Reported measurements

- Ni (at 10000 nm, polished, measured in air, 294 K): reflectance (experimental) 96.5 %
- Mn7SiO12 (at 546 nm, braunite, in air, in the basal plane): reflectance (experimental) 18.9 %
- MnO (manganosite, rounded value): reflectance (experimental) 14 %
- RhNiAs (P4/nmm, at 546 nm, zaccariniite, Cu2Sb type, R1, synthetic): reflectance (experimental) 53.1 %
- Pd14Ag2Te9 (I4/m, at 470 nm, lukkulaisvaaraite, R1, lower of two polarisations): reflectance (experimental) 40.9 %
- KI (at 94000 nm, residual-ray band): reflectance (experimental) 75 %
- CdS (P63mc, at 400 nm, greenockite, polished section): reflectance (experimental) 20.1 %
- NiS (at 580 nm, millerite, R1 of anisotropic pair R1-R2, polarised): reflectance (experimental) 57.2 %
- Ti (at 600 nm, electron-beam melted, polished, rms roughness 0.18 um, 298 K): reflectance (experimental) 40 %
- PbS (Fm-3m, at 700 nm, galena): reflectance (experimental) 42.2 %
- InP (at 413.3 nm): reflectance (experimental) 43 %
- MgO (at 589 nm, periclase): reflectance (experimental) 7.25 %
- SiO2 ((0001) face, at 589 nm, quartz): reflectance (experimental) 4.58 %
- Rh0.57Pt0.43 (Fm-3m, at 546 nm, natural grain, polished section): reflectance (experimental) 72.6 %
- MnO2 (P42/mnm, at 540 nm, pyrolusite, maximum reflectance orientation, in air): reflectance (experimental) 31.4 %
- Ni (at 400 nm, polished surface, 293 K): reflectance (experimental) 53 %
- Cu3AsS4 (at 420 nm, enargite, maximum): reflectance (experimental) 29 %
- Al (visible light): reflectance (experimental) 83 %
- Au (at 620 nm): reflectance (experimental) 88.9 %
- Ag3AsS3 (at 600 nm, proustite, minimum): reflectance (experimental) 27 %
- Ag (at 1000 nm): reflectance (experimental) 99 %
- KCl (at 500 nm, mainly polished surfaces, 298 K): reflectance (experimental) 4 %
- Mo (at 248 nm, mainly polished surfaces, 298 K): reflectance (experimental) 63 %
- C (at 1000 nm, graphite): reflectance (experimental) 27 %
- Au (film, at 600 nm, freshly evaporated mirror coating, normal incidence): reflectance (experimental) 91.9 %
- Ni (at 3000 nm, polished): reflectance (experimental) 87 %
- Rh (at 1600 nm, specular, Coblentz and Stair data): reflectance (experimental) 89 %
- Al (film, at 10000 nm, freshly evaporated mirror coating): reflectance (experimental) 98.7 %
- Ag (at 361 nm): reflectance (experimental) 77 %
- FeTiO3 (R-3, at 700 nm, ilmenite, maximum): reflectance (experimental) 20 %
- Ni (at 600 nm, polished metal): reflectance (experimental) 65 %
- Cu5Se4 (at 640 nm, athabascaite, R1, minimum for polarised light): reflectance (experimental) 15 %